Laboratory data

As measured, LaB4 (P4/mbm, (001) face, UB4 type, 50 g load) is found to have a microindentation hardness of 2190 kgf/mm².

As measured, Nb3B2 (P4/mbm, D5a, tetragonal, 50 g load) is found to have a microindentation hardness of 2060 kgf/mm².

Co3B (50 g load) was studied experimentally, and its microindentation hardness equals 1150 kgf/mm².

As measured, HfSi2 (100 g load, 293 K) is found to have a microindentation hardness of 865 kgf/mm².

Mo2C was studied experimentally, and its microindentation hardness equals 1479 kgf/mm².

As measured, VN (nitrogen-deficient, 16.8% N, load 50 g) is found to have a microindentation hardness of 1520 kgf/mm².

FeB (film, boride diffusion layer grown on the metal) was studied experimentally, and its microindentation hardness equals 2000 kgf/mm².

As measured, VB2 is found to have a microindentation hardness of 2800 kgf/mm².